Reported measurements

Mg (zinc-free, 195.15 K) | measured | resistivity 3 μΩ cm
C (graphite, conductivity, natural graphite (Ticonderoga), along c, 77 K) | measured | resistivity 3300 μΩ cm
Au0.96Ga0.04 (polycrystal, annealed and quenched solid solution, 295 K) | measured | resistivity 10 μΩ cm
U (orthorhombic, along [010], 273 K) | measured | resistivity 26 μΩ cm
Fe (conductivity, dc, 298 K) | measured | resistivity 9.7 μΩ cm
Pt0.898Os0.102 (10 wt% Os alloy, 293 K) | measured | resistivity 33 μΩ cm
Sm (298 K) | measured | resistivity 94 μΩ cm
Ir0.2Mn0.8 (film, antiferromagnetic thin film, about 70 A thick, 298 K) | measured | resistivity 325 μΩ cm
Zn (along c, 298 K) | measured | resistivity 6 μΩ cm
Ni0.7841Fe0.1602Mo0.0085Cu0.0221Cr0.0112V0.0138 | measured | resistivity 72 μΩ cm
ZrB2 | measured | resistivity 6 μΩ cm
Al0.996Cu0.004 (alloy, composition converted from wt%, 100 K) | measured | resistivity 0.53 μΩ cm
Cu3As (298 K) | measured | resistivity 59 μΩ cm
C (graphite, conductivity, in the basal plane, 298 K) | measured | resistivity 40 μΩ cm
NiAs (niccolite, natural mineral sample) | measured | resistivity 200 μΩ cm
Mg | measured | resistivity 3.9 μΩ cm
Fe (273 K) | measured | resistivity 8.9 μΩ cm
Sn (film, metal coating) | measured | resistivity 12 μΩ cm
Cu0.4801Ni0.5199 (350 K) | measured | resistivity 50 μΩ cm
Mo0.324W0.676 (probably heavily worked wire, 293 K) | measured | resistivity 8 μΩ cm
W (293 K) | measured | resistivity 5.2 μΩ cm
Nd (polycrystal, 973 K) | measured | resistivity 120 μΩ cm
FeSi2 | measured | resistivity 350 μΩ cm
Cr23C6 (zero porosity, 293 K) | measured | resistivity 127 μΩ cm